According to lab measurements, LiNi0.65Co0.15Mn0.2O2 (R-3m, 2p3/2, Ni2+ component, for Ni) has a core-level binding energy of 853.5 eV.
According to lab measurements, Th (5s, one-particle approximation not valid, for Th) has a core-level binding energy of 290 eV.
In the laboratory, Cu (2p3/2, Ni Fermi edge zero, for Cu) shows a core-level binding energy of 932.67 eV.
In the laboratory, Cd (3s, for Cd) shows a core-level binding energy of 770 eV.
In the laboratory, CuInS2 (powder, 2p1/2, for Cu) shows a core-level binding energy of 951.68 eV.
In the laboratory, CuO (3p3/2, C1s at 285.0 eV, for Cu) shows a core-level binding energy of 76.2 eV.
In the laboratory, Ta2O5 (film, orthorhombic, 1s, annealed at 450 C in O2, C 1s at 285.0 eV, for O) shows a core-level binding energy of 530.9 eV.
According to lab measurements, Si (K (1s) level, relative to Fermi level, for Si) has a core-level binding energy of 1839 eV.
In the laboratory, YBa2Cu3O7 (1s (K), for O) shows a core-level binding energy of 528.9 eV.
According to lab measurements, Si3N4 (powder, N 1s, NSi3 component, as-received powder, for N) has a core-level binding energy of 397.18 eV.
According to lab measurements, Y (3p1/2, for Y) has a core-level binding energy of 310.6 eV.
According to lab measurements, NiO (film, 1s oxide component, film deposited at 7.4% O2, C 1s at 284.8 eV, for O) has a core-level binding energy of 529.3 eV.
According to lab measurements, PbTi0.6Zr0.4O3 (film, perovskite, O 1s, sputter-cleaned surface, possible charging shift, for O) has a core-level binding energy of 531 eV.
In the laboratory, Eu (4d, doublet unresolved, for Eu) shows a core-level binding energy of 133 eV.
According to lab measurements, U (5s, for U) has a core-level binding energy of 324 eV.
According to lab measurements, Ce (5p3/2, for Ce) has a core-level binding energy of 17.5 eV.